The band gap is 0 eV for LaOs4As12 and 1.2 eV for OsP2.